compound, source, refractive index
"Li2Al2Si8O20(H2O)5 (powder, at 589 nm, zeolite Li-H, mean index, hydrated synthetic zeolite)", lab-measured, 1.48
"BaSi3Al2O10(H2O)4 (at 589 nm, edingtonite, orthorhombic, middle principal value)", lab-measured, 1.553
"Ca0.66Fe1.34Si2O6 (at 589 nm, clinopyroxene, greatest principal value)", lab-measured, 1.772
"Be2BO3OH (at 589 nm, least principal value)", lab-measured, 1.56
"Na2Ca2Si3O9 (R-3m, at 589 nm, combeite, along c)", lab-measured, 1.598
"SnO2 (P42/mnm, cassiterite, red light, artificial violet crystal, along c)", lab-measured, 2.0817
"Bi12TiO20 (at 630 nm, sillenite)", lab-measured, 2.56
"NaClO3 (at 361 nm, 292 K)", lab-measured, 1.5392
"Cu (film, at 460 nm)", lab-measured, 0.98
"Ba(UO2)2(PO4)2(H2O)6 (at 589 nm, greatest principal value)", lab-measured, 1.621
"ZnO (at 600 nm, hexagonal, 6mm, along c)", lab-measured, 2.015
"Eu2O3 (film, at 500 nm)", lab-measured, 1.95
"C (diamond, nominal over transparency range)", lab-measured, 2.42
"FeSO4(H2O)4 (P21/c, at 589 nm, rozenite, greatest principal value)", lab-measured, 1.543
"KAl3Si3O10(OH)2 (at 589 nm, muscovite, coarsely lamellar natural muscovite, middle principal value)", lab-measured, 1.58
"Na0.6Ca0.4Al1.4Si2.6O8 (at 589 nm, plagioclase (andesine), least principal value)", lab-measured, 1.55
"LaF3 (film, at 650 nm, polycrystalline film, average index)", lab-measured, 1.593
"KCe(SO4)2(H2O) (P21/c, at 591 nm, least principal value, 298 K)", lab-measured, 1.553
"Y2SiO5 (at 420 nm, at emission peak wavelength)", lab-measured, 1.8
"NdPO4 (P21/c, at 589 nm, monazite, natural mineral, middle principal value)", lab-measured, 1.795
"Si3N4 (amorphous, at 365 nm)", lab-measured, 2.09
"Ca2Al2SiO7(H2O)8 (at 589 nm, gehlenite hydrate, hexagonal plates, mean index)", lab-measured, 1.512
"FeF2 (at 589 nm, middle principal value)", lab-measured, 1.514
"LiF (at 405 nm, 293 K)", lab-measured, 1.3985
"NaAlSi3O8 (at 589 nm, low albite, middle principal value)", lab-measured, 1.531
"Fe7Si8O22(OH)2 (C2/m, at 589 nm, grunerite, greatest principal value)", lab-measured, 1.731
"FeWO4 (P2/c, at 589 nm, ferberite, middle principal value)", lab-measured, 2.305
"KCa4FSi8O20(H2O)8 (apophyllite, Li light, optically negative sample, along c)", lab-measured, 1.5415
Ag (at 400 nm), lab-measured, 0.075
"Mg0.30Zn0.70O (film, at 632.8 nm, hexagonal)", lab-measured, 1.78
"Sb2O3 (film, at 1500 nm, indicative, varies with preparation)", lab-measured, 1.874
"ScF3 (film, at 400 nm)", lab-measured, 1.474